- Ar (fcc, sublimation energy, Einstein model analysis): cohesive energy (experimental) 0.085 eV per atom
- ZrBr4: cohesive energy (experimental) 3.8 eV per atom
- NiO: cohesive energy (experimental) 4.8 eV per atom
- Rh (from kink-site atom binding energy, assuming 0.2 eV activation energy): cohesive energy (experimental) 6.1 eV per atom